| formula | linear thermal expansion coefficient [10⁻⁶/K], experimental |
|---|---|
| Pb (83 to 292 K) | 26.5 |
| Bi (rhombohedral, 293 K) | 13.2 |
| BeO (ceramic, typical substrate value) | 7.5 |
| Al2O3 (ceramic, 298 to 423 K) | 6.5 |
| La0.73Sr0.25Cr0.5Mn0.5O3 (in air) | 12 |
| SiC (β, 673 K) | 4.6 |
| Ga (273 to 303 K) | 18.4 |
| SrB6 (293 to 1073 K) | 6.7 |
| Fe (293 to 1173 K) | 15 |
| LiAlSiO4 (β-eucryptite, along a) | 8.2 |
| WB | 7.38 |
| Cd (in the basal plane) | 17 |
| KAlSi3O8 (orthoclase, from measured principal values, along c, 298 K) | -1.47 |
| Ca5(PO4)3OH (ceramic, hydroxyapatite, typical value, medical grade ceramic) | 11 |
| Be (P63/mmc, α, hcp, in the basal plane, 300 K) | 12.4 |
| (ZrO2)0.97(Y2O3)0.03 (tetragonal, mean) | 10.8 |
| CuInSe2 (along a, 273 K) | 8.32 |
| Rb (mean, mostly over 0-100 C) | 90 |
| Sn (tetragonal, larger of two principal coefficients) | 30.5 |
| Be (polycrystal, vacuum hot-pressed, hot extruded, 293 to 478 K) | 13.1 |
| LiNbO3 (Nd- and MgO-doped, along c) | 2 |
| Al2O3 (along c, 323 K) | 6.7 |
| ZnSe (F-43m, zincblende, 300 K) | 6.8 |
| C (polycrystal, graphite, pyrolytic graphite, in the basal plane, 298 K) | 0.18 |
| CrB2 (along a, 300 to 600 K) | 5 |
| La (polycrystal, double hcp, 293 K) | 5.2 |
| Rb (mean value, solid below melting point) | 90 |
| SiO2 (amorphous, fused silica, Corning 7980) | 0.52 |
| Ti (99.0% purity, 293 to 366 K) | 8.64 |
| Cu0.8Zn0.2 (red brass) | 19.1 |
| Pt0.678Rh0.322 (composition converted from wt%, 273 to 983 K) | 10.9 |
| Mn (γ, 1400 K) | 45.2 |